Experimental results

composition, source, elastic constant C12 [GPa]
"CdF2 (Fm-3m, fluorite, 300 K)", experimental, 66.74
"TeO2 (P41212, paratellurite)", experimental, 51.2
"CaCO3 (R-3c, calcite, 423 K)", experimental, 50.95
TlBr (450 K), experimental, 12.83
Te (293 K), experimental, 9
"Sn (white, 288 K)", experimental, 61.56
"K (Im-3m, bcc, adiabatic, 295 K)", experimental, 3.15
W (bcc), experimental, 203
"GaAs (F-43m, zincblende, recommended value, 300 K)", experimental, 53.8
YLiF4, experimental, 60.9
SiC (hexagonal), experimental, 100
SiO2 (β-quartz), experimental, 16.7
SnTe (298 K), experimental, 2.1
InAs, experimental, 45
"Ge (Fd-3m, diamond, adiabatic, 298 K)", experimental, 48.26
"Th (Fm-3m, α, fcc, 80 K)", experimental, 50.39
"Th (Fm-3m, α, fcc, 160 K)", experimental, 50.52
"FeAl2O4 (Fd-3m, hercynite, spinel, 298 K)", experimental, 182.5
Pd (80 K), experimental, 178
MgO (cubic), experimental, 96.4
Mg, experimental, 27.6
Mg2Pb (Fm-3m), experimental, 22.1
Fe, experimental, 138
"C (diamond, 298 K)", experimental, 125.2
PbSe (298 K), experimental, 19.3
InP (300 K), experimental, 57.3
CsH2AsO4, experimental, 0.56
"Ca2.79Fe1.54Mg0.09Al0.59Si3O12 (garnet, 298 K)", experimental, 80.4
"LiBr (Fm-3m, B1, adiabatic, 298 K)", experimental, 19.07
"CuZn (Pm-3m, B2, 298 K)", experimental, 110
"GaSb (adiabatic, 298 K)", experimental, 41.2
"TiO2 (tetragonal, 298 K)", experimental, 176